Reported measurements

compound & method & density [g/cm³] \\
\hline
Cu (fcc) & experiment & 8.94 \\
Na2CaAl4Si10O28(H2O)20 (faujasite) & experiment & 1.92 \\
ThCa(CO3)2F2(H2O)3 (P-62c, thorbastnäsite, calculated from X-ray cell) & experiment & 5.7 \\
BaBr2(H2O)2 (C2/c, monoclinic) & experiment & 3.824 \\
GdSBr (P21/c, monoclinic) & experiment & 5.62 \\
MnTiO3 (pyrophanite, specific gravity of natural mineral) & experiment & 4.54 \\
B (crystalline boron, 298 K) & experiment & 2.34 \\
Mg2CaCl6(H2O)12 (R-3, tachyhydrite) & experiment & 1.673 \\
LiCl (Fm-3m, rock-salt, 298 K) & experiment & 2.068 \\
SiC (CVD, 99.9995% pure) & experiment & 3.21 \\
Ti (printed as relative density, 298 K) & experiment & 4.51 \\
AlSb (801 K) & experiment & 4.228 \\
HgS (F-43m, sphalerite) & experiment & 7.73 \\
(Mn0.02Fe0.64Mg0.23Ca0.11)3Al2Si3O12 (Ia-3d, garnet) & experiment & 4.06 \\
KAlSi3O8 (orthoclase, specific gravity) & experiment & 2.55 \\
Po (Pm-3m, simple cubic, 293 K) & experiment & 9.32 \\